| compound | refractive index, lab-measured |
|---|---|
| Na4SnS4(H2O)18 (at 589 nm, middle principal value) | 1.6485 |
| Na2Mg6Si8O22F2 (C2/m, at 589 nm, fluor-magnesio-richterite, middle principal value) | 1.5894 |
| Sb2S3 (Pnma, at 656 nm, stibnite, larger of two measured principal indices) | 4.69 |
| Cu2AsO4OH (at 589 nm, olivenite) | 1.788 |